{"formula": "CuGa3Se5 (298 K)", "source": "measured", "band gap [eV]": 1.83}
{"formula": "TlBr (Pm-3m, CsCl type, approximate)", "source": "measured", "band gap [eV]": 2.7}
{"formula": "GaN (300 K)", "source": "measured", "band gap [eV]": 3.44}
{"formula": "CaNbO2N (perovskite)", "source": "measured", "band gap [eV]": 2.0}
{"formula": "CdS (hexagonal)", "source": "measured", "band gap [eV]": 2.43}
{"formula": "CdTe (300 K)", "source": "measured", "band gap [eV]": 1.56}
{"formula": "In0.16Ga0.84As", "source": "measured", "band gap [eV]": 1.1}
{"formula": "CuInSe2 (I-42d, chalcopyrite, direct, A transition, electroreflectance, 77 K)", "source": "measured", "band gap [eV]": 1.04}
{"formula": "Ga2Se3 (β, indirect, optical absorption, 300 K)", "source": "measured", "band gap [eV]": 1.98}
{"formula": "CuBr (approximate)", "source": "measured", "band gap [eV]": 3.0}
{"formula": "BaS", "source": "measured", "band gap [eV]": 4.0}
{"formula": "BC2N (film, hexagonal, direct, approximate, CVD film on h-BN, scanning tunnelling spectroscopy)", "source": "measured", "band gap [eV]": 2.0}
{"formula": "(HfO2)0.282(Al2O3)0.718 (film, XPS)", "source": "measured", "band gap [eV]": 6.62}
{"formula": "GaAs (extrapolated to 0 K, 0 K)", "source": "measured", "band gap [eV]": 1.52}
{"formula": "CdS (hexagonal, A valence band)", "source": "measured", "band gap [eV]": 2.4}
{"formula": "ZnSnP2 (chalcopyrite, direct, lowest interband transition A)", "source": "measured", "band gap [eV]": 1.66}
{"formula": "SiC (P63mc, 6H, low temperature (5 K or below), exciton gap plus exciton binding energy)", "source": "measured", "band gap [eV]": 3.1}
{"formula": "HgO (300 K)", "source": "measured", "band gap [eV]": 2.15}
{"formula": "Cu2ZnSnSe4 (tetragonal)", "source": "measured", "band gap [eV]": 1.0}
{"formula": "SiO2", "source": "measured", "band gap [eV]": 8.7}
{"formula": "CuInSe2 (exciton energy plus 5.1 meV binding energy, Se-annealed, photoluminescence, 4.2 K)", "source": "measured", "band gap [eV]": 1.05}
{"formula": "KCl (crystal band edge)", "source": "measured", "band gap [eV]": 8.7}
{"formula": "ZnO", "source": "measured", "band gap [eV]": 3.29}
{"formula": "ZnIn2S4", "source": "measured", "band gap [eV]": 2.4}